compound & method & density [g/cm³] \\
\hline
Nb (fibre or wire) & experiment & 8.6 \\
Zn2SiO4 (R-3, willemite (phenacite type), 298 K) & experiment & 4.251 \\
KAlP2O7 (monoclinic, calculated from X-ray cell) & experiment & 2.927 \\
TaS2 (P63/mmc, hexagonal) & experiment & 6.86 \\
Cs2O3 (288 to 298 K) & experiment & 4.25 \\
EuF3 (298 K) & experiment & 6.7 \\
Ni (99.8% Ni wire, 293 K) & experiment & 8.9 \\
CaCO3 (powder, ground natural calcium carbonate) & experiment & 2.71 \\
B4C (whiskers) & experiment & 2.5 \\
NbO2 (I41/a) & experiment & 5.9 \\
SmOF & experiment & 7.17 \\
BaCoF4 (Cmc21) & experiment & 4.98 \\
NaBrO3 (cubic) & experiment & 3.3 \\
Au (fibre or wire) & experiment & 19.3 \\
CuCl (nantokite) & experiment & 4.14 \\
CuI (F-43m, marshite, zincblende) & experiment & 5.69 \\
CaZn2(PO4)2(H2O)2 (parascholzite, calculated from X-ray cell) & experiment & 3.1 \\
BN (hexagonal (B12)) & experiment & 2.25 \\
Co2SnO4 & experiment & 6.3 \\
Na2Ca2Al6Si9O30(H2O)8 (mesolite, calculated from X-ray cell and analysis) & experiment & 2.28 \\
KClO3 (monoclinic, specific gravity) & experiment & 2.32 \\
UAl2 (face-centered cubic) & experiment & 8.138 \\
BiClO (288 K) & experiment & 7.72 \\
Pu (polycrystal, α, crack-free chill-cast and annealed rod, under 200 ppm impurities) & experiment & 19.77 \\
SiO2 (amorphous, film, thermally grown at 1000 C) & experiment & 2.2 \\
Al2SiO5 (andalusite, natural chiastolite, crystal density) & experiment & 3.145 \\
Ag1.55Cu0.45S (I, cubic, 573 K) & experiment & 6.635 \\
CoZr3 (Cmcm, PuBr3 (BRe3) type) & experiment & 7.07 \\
SrF2 (Fm-3m, powder, CaF2 type, 301 K) & experiment & 4.28 \\
BeAl2O4 (chrysoberyl, Cr-doped synthetic alexandrite, approximate) & experiment & 3.72 \\
MgCO3 (R-3c, magnesite, synthetic) & experiment & 2.958 \\
Pu (β (monoclinic), 463 K) & experiment & 17.7 \\